Experimental results

- Ti50Zr30Nb10Ta10 (polycrystal, bcc, nanogranular): Young's modulus (experimental) 53 GPa
- W (commercial metal): Young's modulus (experimental) 408.3 GPa
- Pd (commercial purity): Young's modulus (experimental) 112 GPa
- Si3N4 (hexagonal, whisker): Young's modulus (experimental) 380 GPa